| composition | reflectance [%], experimental |
|---|---|
| Pt (film, at 750 nm, freshly evaporated mirror coating) | 78 |
| Ir (at 413 nm) | 64 |
| Sn (at 589 nm) | 82 |
| Ge (Fd-3m, at 206.6 nm, diamond) | 65 |
| PdBi2 (C2/m, at 580 nm, froodite, R2, higher of two polarisations, natural mineral) | 60 |
| SiO2 (quartz, visible light) | 4.5 |
| Au (at 500 nm, thick layer) | 47 |
| Cu (at 1500 nm, 25 deg incidence, bright metal surface, 298 K) | 97 |
| HgS (at 1000 nm, cinnabar, mean over grains, unpolarised light, polished ore section) | 25 |
| Rh (film, at 220 nm, about 18° incidence, 30 nm thick evaporated film, 298 K) | 48 |
| Pb (Fm-3m, at 580 nm, fcc, polished section, native lead) | 50 |
| V (film, at 644 nm, 298 K) | 49 |
| Fe (visible light) | 58 |
| Hf (P63/mmc, at 650 nm, hcp, 298 K) | 49 |
| GaP (at 26000 nm, polished surface) | 92 |
| Mg (at 589.3 nm) | 93 |